Experimental results

According to lab measurements, InAs0.91Sb0.09 (77 K) has a band gap of 0.33 eV.